- Al2O3 (ceramic, 99.5% alumina, at 10 GHz): static permittivity (measured) 10
- ZnO: static permittivity (measured) 8.8
- CaSO4 (anhydrite): static permittivity (measured) 6.1
- Sr3ZnNb2O9 (ceramic, at microwave frequency): static permittivity (measured) 40